Laboratory data

As measured, NaWO3 (cubic) is found to have a unit cell of a = 3.84 Å.
As measured, TbVO4 (I41/amd, zircon) is found to have a unit cell of a = 7.18 Å, c = 6.32 Å.
CeC2 (tetragonal) was studied experimentally, and its unit cell equals a = 3.88 Å, c = 6.47 Å.
InS (orthorhombic) was studied experimentally, and its unit cell equals a = 3.94 Å, b = 4.45 Å, c = 10.65 Å.